{"formula": "Pb", "source": "lab-measured", "resistivity [μΩ cm]": 19.63}
{"formula": "Cs (Im-3m, bcc, 273 K)", "source": "lab-measured", "resistivity [μΩ cm]": 19.3}
{"formula": "Cu (conductivity, electrical-grade copper)", "source": "lab-measured", "resistivity [μΩ cm]": 1.79}
{"formula": "NbSi2 (hexagonal)", "source": "lab-measured", "resistivity [μΩ cm]": 50.4}
{"formula": "Cu (pure copper)", "source": "lab-measured", "resistivity [μΩ cm]": 1.67}
{"formula": "Pt (298 K)", "source": "lab-measured", "resistivity [μΩ cm]": 9.85}
{"formula": "Ag (99.98% pure, 293 K)", "source": "lab-measured", "resistivity [μΩ cm]": 1.6}
{"formula": "TaSi2 (P6222, CrSi2 type)", "source": "lab-measured", "resistivity [μΩ cm]": 38}
{"formula": "Cu0.756Au0.244 (50 wt% Cu, 400 K)", "source": "lab-measured", "resistivity [μΩ cm]": 11.94}
{"formula": "Ni0.692Co0.074Fe0.234 (annealed, nominal composition)", "source": "lab-measured", "resistivity [μΩ cm]": 16}
{"formula": "Cu (film, thin film, well above bulk value)", "source": "lab-measured", "resistivity [μΩ cm]": 5.17}
{"formula": "Cu0.989Mn0.011 (273 K)", "source": "lab-measured", "resistivity [μΩ cm]": 4.83}
{"formula": "PdSi", "source": "lab-measured", "resistivity [μΩ cm]": 20}
{"formula": "W (conductivity, cold-worked, 293 K)", "source": "lab-measured", "resistivity [μΩ cm]": 5.52}
{"formula": "Cu0.879Au0.121 (70 wt% Cu, 273 K)", "source": "lab-measured", "resistivity [μΩ cm]": 7.12}
{"formula": "NbC (approximate, 3073 K)", "source": "lab-measured", "resistivity [μΩ cm]": 175}